Laboratory data

## NdRe4Al8 (I4/mmm, CeMn4Al8 type)
Lab-measured results
unit cell: a = 9.03 Å, c = 5.14 Å

## Cr (cI2, 298 K)
Lab-measured results
unit cell: a = 2.885 Å

## Co6Ho7Sn23 (P-3m1)
Lab-measured results
unit cell: a = 9.628 Å, c = 9.846 Å

## NiInGaO4 (Fd-3m, spinel)
Lab-measured results
unit cell: a = 8.556 Å

## Si (cubic, precipitate phase in Al-Mg-Si alloys)
Lab-measured results
unit cell: a = 5.43 Å

## K2Ca(UO2)(CO3)3(H2O)6 (braunerite)
Lab-measured results
unit cell: a = 17.672 Å, b = 11.607 Å, c = 29.673 Å

## V4O9 (tetragonal, 298 K)
Lab-measured results
unit cell: a = 8.215 Å, c = 10.32 Å

## Ni0.6Mg0.4Fe2O4 (Fd-3m, ceramic, spinel, slowly cooled (annealed))
Lab-measured results
unit cell: a = 8.355 Å

## Al1.625N0.375O1.875 (γ, 37.5 mol% AlN)
Lab-measured results
unit cell: a = 7.951 Å

## Be2Nb3 (P4/mbm, D5a)
Lab-measured results
unit cell: a = 6.49 Å, c = 3.35 Å

## Cs2Ce(NO3)5(H2O)2 (C2/c setting)
Lab-measured results
unit cell: a = 11.125 Å, b = 8.798 Å, c = 16.503 Å

## KFe(MoO4)2 (P-3c1)
Lab-measured results
unit cell: a = 5.66 Å, c = 14.24 Å